The valence and conduction bands of yttrium orthophosphate are separated by around 8.1 eV. For plutonium monophosphide (PuP), the forbidden gap is zero.